Laboratory data

[experimental] Au (for Au): vacancy formation energy = 96.37 kJ/mol